As measured, CuSeO3(H2O)2 (at 589 nm, orthorhombic, greatest principal value) is found to have a refractive index of 1.732.
Na2Ca2(Al2Si3O10)3(H2O)8 (at 589 nm, mesolite, least principal value) was studied experimentally, and its refractive index equals 1.506.
As measured, ZnO (at 1550 nm, hydrothermally grown, along c) is found to have a refractive index of 1.95.
BaTiO3 (at 589 nm, biaxial crystal, middle principal value, 363 K) was studied experimentally, and its refractive index equals 2.405.